Laboratory data

Mg3(AsO4)2(H2O)8 (C2/m, at 589 nm, hörnesite, monoclinic, middle principal value) by measurement -> refractive index 1.571
LiAlSi4O10 (at 589 nm, petalite, natural crystal, least principal value) by measurement -> refractive index 1.507
Na2Ca2Al6Si9O30(H2O)8 (C2, at 589 nm, mesolite, approximate, least principal value) by measurement -> refractive index 1.504
Ag2S (at 589 nm, only one index listed) by measurement -> refractive index 3.55
W (at 10600 nm, 298 K) by measurement -> refractive index 9
Ca(UO2)4(SO4)2(OH)6(H2O)6 (at 589 nm, rabejacite, greatest principal value) by measurement -> refractive index 1.758
Ca2P2O7 (at 589 nm, greatest principal value) by measurement -> refractive index 1.604
MgF2 (at 589 nm, sellaite, in the basal plane) by measurement -> refractive index 1.378
Ca2MgAl2BSi4O15(OH) (at 589 nm, magnesioaxinite, natural mineral, middle principal value) by measurement -> refractive index 1.66
Mg6Fe2(CO3)(OH)16(H2O)4 (P63/mmc, at 589 nm, pyroaurite-2H, along c) by measurement -> refractive index 1.55
ZnS (F-43m, zincblende) by measurement -> refractive index 2.4
ZnTe (F-43m, at 10600 nm, zincblende) by measurement -> refractive index 2.7